Q: What cohesive energy has been measured for Pd (standard enthalpy of atomization, 298 K)?
A: 390 kJ/mol.